Reported measurements

## Ni (Fm-3m, film, fcc, sputtered, typical value)
Measured results
saturation magnetisation: 0.503 T